MgAl2O4 (Fd-3m, ceramic, spinel, density 3.510 g/cm3) by measurement -> Poisson's ratio 0.294
Pt by measurement -> Poisson's ratio 0.396
NaCl by measurement -> Poisson's ratio 0.28
Ru (P63/mmc, hcp) by measurement -> Poisson's ratio 0.251